{"formula": "Cu2O (Cu2-xO at 0.85 of melting temperature, oxygen activity 1, for Cu, 1288 K)", "source": "experimental", "diffusion coefficient [cm²/s]": 6.3e-08}
{"formula": "Cu (for Au, 1023 K)", "source": "experimental", "diffusion coefficient [cm²/s]": 2.1e-11}
{"formula": "Fe (initial concentration 0-1.3 at% W, for W, 1553 K)", "source": "experimental", "diffusion coefficient [cm²/s]": 3.7e-10}
{"formula": "La2Ni0.5Co0.5O4 (K2NiF4 type, tracer self-diffusion, oxygen-hyperstoichiometric (O4+delta), for O, 973 K)", "source": "experimental", "diffusion coefficient [cm²/s]": 1.1e-07}
{"formula": "Cu2S (self-diffusion, for Cu, 673 K)", "source": "experimental", "diffusion coefficient [cm²/s]": 9e-06}
{"formula": "Cu0.954In0.046 (intrinsic diffusion coefficient, for Cu, 1005 K)", "source": "experimental", "diffusion coefficient [cm²/s]": 1.3e-10}
{"formula": "Fe (α, for O, 1173 K)", "source": "experimental", "diffusion coefficient [cm²/s]": 1e-06}
{"formula": "Ag (for Sb, 1000 K)", "source": "experimental", "diffusion coefficient [cm²/s]": 8.6e-10}
{"formula": "Fe (bcc, for C, 1173 K)", "source": "experimental", "diffusion coefficient [cm²/s]": 4e-06}
{"formula": "Co0.8Ga0.1333O (polycrystal, tracer diffusion, 90-95% dense, for Ga, 1783 K)", "source": "experimental", "diffusion coefficient [cm²/s]": 1.7e-07}
{"formula": "Sn (β, for Sn, along a, 496.25 K)", "source": "experimental", "diffusion coefficient [cm²/s]": 9.29e-11}
{"formula": "Ni (from H2 gas, for H, 358 K)", "source": "experimental", "diffusion coefficient [cm²/s]": 1.16e-08}
{"formula": "FeS (self-diffusion, Fe-deficient, S2 pressure 658.613 hPa, for Fe, 1073 K)", "source": "experimental", "diffusion coefficient [cm²/s]": 9.4e-07}
{"formula": "Ti0.98Sn0.02 (β, partial diffusion coefficient, for Ti, 1523 K)", "source": "experimental", "diffusion coefficient [cm²/s]": 2.65e-09}
{"formula": "Cu0.991In0.009 (intrinsic diffusion coefficient, for Cu, 1005 K)", "source": "experimental", "diffusion coefficient [cm²/s]": 7.1e-11}
{"formula": "Fe (austenite, approximate value, carbon in austenite, for C, 1273 K)", "source": "experimental", "diffusion coefficient [cm²/s]": 4e-07}
{"formula": "Be (α, Au-implanted, dilute Au, for Au, along a, 938 K)", "source": "experimental", "diffusion coefficient [cm²/s]": 2.8e-12}
{"formula": "Si (for Ti, 1423 K)", "source": "experimental", "diffusion coefficient [cm²/s]": 6.64e-09}
{"formula": "Ni (polycrystal, apparent, charging current 5 mA/cm2, for H, 298 K)", "source": "experimental", "diffusion coefficient [cm²/s]": 2.3e-10}
{"formula": "Mn0.197Ni0.803 (intrinsic (partial) coefficient, for Mn, 1323 K)", "source": "experimental", "diffusion coefficient [cm²/s]": 6.63e-10}
{"formula": "Fe (chemical diffusion, initial 35 at% Si, for Si, 1233 K)", "source": "experimental", "diffusion coefficient [cm²/s]": 7.5e-09}
{"formula": "Zn0.131Cd0.035Ag0.834 (fcc, main ternary interdiffusion coefficient, Ag solvent-fixed frame, for Cd, 873 K)", "source": "experimental", "diffusion coefficient [cm²/s]": 1.2e-10}
{"formula": "Fe (Fm-3m, γ, for N, 1273 K)", "source": "experimental", "diffusion coefficient [cm²/s]": 1.12e-07}
{"formula": "Co1.11Fe1.89O4 (spinel, self-diffusion, for Co, 1403 K)", "source": "experimental", "diffusion coefficient [cm²/s]": 5e-11}